As measured, GaSb (zincblende, 300 K) is found to have a hole mobility of 1000 cm²/(V s).
As measured, Cd3As2 (I41cd, α, tetragonal) is found to have a hole mobility of 430 cm²/(V s).
As measured, SiC (P63mc, 2e+17 carriers per cm³, 6H, p-type, Al-doped, Hall) is found to have a hole mobility of 83 cm²/(V s).
As measured, AlSb (F-43m, zincblende, high purity, 300 K) is found to have a hole mobility of 300 cm²/(V s).